Reported measurements

Experiment gives V3B2 (tetragonal) a melting point of 1900 °C.
Experiments find that TlGaI4 (congruent) has a melting point of 220 °C.
Experiment gives LiBO2 a melting point of 843 °C.
Experiment gives BeCl2 (chain structure) a melting point of 430 °C.